Values from experiment

Experiment gives Fe2Mo(CN)7(H2O)8 a Curie temperature of 65 K.

Experiment gives YFe9Cr3 (I4/mmm, ThMn12 type) a Curie temperature of 385 K.

Experiments find that Dy3Co1.5Fe2Ge1.5O12 has a Curie temperature of 225 K.

Experiment gives Y3Ni7B2C (P63/mmc) a Curie temperature of 36 K.

Experiments find that Ni2MnGa0.88Cu0.12 (polycrystal, coincides with martensitic transition, zero field) has a Curie temperature of 337 K.

Experiments find that Co2TiO4 (inverse spinel, ferrimagnetic Néel temperature, quasi-long-range order) has a Curie temperature of 47.8 K.

Experiments find that CeCo12B6 (R-3m) has a Curie temperature of 134.3 K.

Experiments find that Nd2CrSbO7 has a Curie temperature of 8 K.

Experiments find that Ni56Fe44 (fcc) has a Curie temperature of 825 K.

Experiment gives Fe0.9047Co0.0953 a Curie temperature of 1143 K.

Experiments find that Gd0.69Lu0.31 has a Curie temperature of 221 K.

Experiments find that Ba0.2La0.8CoO3 has a Curie temperature of 194 K.

Experiment gives La0.75Ca0.08Sr0.17Mn0.95Ga0.05O3 a Curie temperature of 285 K.

Experiment gives Cu(NH4)2Cl4(H2O)2 a Curie temperature of 0.704 K.

Experiment gives MnFe0.95P0.605Si0.33B0.065 a Curie temperature of 274 K.

Experiment gives Rh2MnPb (L21) a Curie temperature of 338 K.

Experiments find that MnB2 (crystalline, not amorphous) has a Curie temperature of 157 K.

Experiments find that Gd0.8Dy0.2Co5 has a Curie temperature of 1005 K.

Experiments find that Ga0.947Mn0.053As (film, MBE-grown thin layer, p-type, holes of order 1e20 cm-3) has a Curie temperature of 110 K.

Experiments find that Nd0.5Sr0.45K0.05MnO3 has a Curie temperature of 296.4 K.

Experiments find that La0.67Ca0.33MnO3 has a Curie temperature of 260 K.

Experiments find that Ni49.6Mn21.9Ga28.5 has a Curie temperature of 356 K.

Experiment gives Co (Fm-3m, fcc) a Curie temperature of 1388 K.

Experiment gives Mn4N a Curie temperature of 740 K.

Experiments find that SrFe12O19 (M-type hexagonal ferrite) has a Curie temperature of 735 K.

Experiment gives Fe7Se8 (hexagonal, approximate, ferrimagnetic ordering) a Curie temperature of 455 K.

Experiments find that CrI3 (2D thin layers) has a Curie temperature of 45 K.

Experiment gives MnSi (described as weakly ferromagnetic) a Curie temperature of 29 K.

Experiment gives YCo (amorphous, film) a Curie temperature of 550 K.

Experiment gives MnSi (P213, film, B20, tensile-strained film on Si, helimagnetic to paramagnetic transition) a Curie temperature of 41 K.

Experiments find that Mn3FeN has a Curie temperature of 573 K.

Experiments find that Ni0.89Cr0.11 (cubic) has a Curie temperature of 20 K.